Reported measurements

- UO2CO3(H2O) (at 589 nm, blatonite, along c): refractive index (measured) 1.6
- BaAl2Si2O8 (at 589 nm, paracelsian, least principal value): refractive index (measured) 1.6
- Sb2S3 (film, visible): refractive index (measured) 3
- Au (film, at 450 nm, evaporated mirror coating): refractive index (measured) 1.4
- NH4HF2 (at 589 nm, solid, middle principal value): refractive index (measured) 1.4
- Sr2AlCO3F5 (at 589 nm, stenonite, least principal value): refractive index (measured) 1.5
- KAlSiO4 (at 589 nm, kaliophilite, in the basal plane): refractive index (measured) 1.5
- Ca2PO4OH(H2O)2 (at 589 nm, isoclasite, greatest principal value): refractive index (measured) 1.6
- InN (P63mc, film, at 660 nm, wurtzite, n-type): refractive index (measured) 3.1
- SiO2 (at 1064 nm, quartz, along c): refractive index (measured) 1.5
- Rb2Ni(SO4)2(H2O)6 (at 589 nm, greatest principal value): refractive index (measured) 1.5
- Sb2O3 (powder, pigment average, visible): refractive index (measured) 2.1
- SnO2 (at 589 nm, tetragonal): refractive index (measured) 2
- HgS (at 623.9 nm, cinnabar, in the basal plane): refractive index (measured) 2.9
- MgB4O7(H2O)9 (at 589 nm, hungchaoite, middle principal value): refractive index (measured) 1.5
- Ca0.95Yb0.05F2.05 (Fm-3m, ceramic, fluorite, at lasing wavelength, 1025-1040 nm): refractive index (measured) 1.4
- HgI2 (at 656.3 nm, in the basal plane): refractive index (measured) 2.6
- BaZrSi3O9(H2O)3 (at 589 nm, komkovite, in the basal plane): refractive index (measured) 1.7
- Al2O3 (film, at 550 nm, deposited at 300 C): refractive index (measured) 1.6
- (NH4)8Th(SO4)6(H2O)2 (least principal value): refractive index (measured) 1.5
- CdTe (mid-IR optics): refractive index (measured) 2.7
- Na2Mg6Si8O22F2 (at 589 nm, NaMg-fluorrichterite (amphibole), least principal value): refractive index (measured) 1.6
- Al3(OH)3(PO4)2(H2O)5 (Pnma, at 589 nm, wavellite, natural, Hellertown, minor F, greatest principal value): refractive index (measured) 1.6
- SiO2 (powder, quartz, pigment, direction-averaged): refractive index (measured) 1.6